Measured properties

formula	microindentation hardness (experimental) [kgf/mm²]
TiB2 (film, 1373 K)	600
Bi0.466Sb0.534 (polycrystal, 10 g load, homogeneous grains, melt cooled at 3600 deg/min, 298 K)	103
Fe0.92Ge0.08 (α solid solution, heat treated at 1000 C)	215
CaO (Fm-3m, NaCl type)	400